## PbTe (298 K)
Measured results
density: 8164 kg/m³

## Al (298 K)
Measured results
density: 2669 kg/m³

## Gd2O3 (C2/m, monoclinic)
Measured results
density: 8220 kg/m³

## FeVO4 (P-1)
Measured results
density: 3650 kg/m³

## Al (solid at melting point, 933 K)
Measured results
density: 2553 kg/m³

## Th (cubic, 298 K)
Measured results
density: 11720 kg/m³

## Ho (hexagonal)
Measured results
density: 8797 kg/m³

## TaC (Fm-3m, rock salt)
Measured results
density: 14800 kg/m³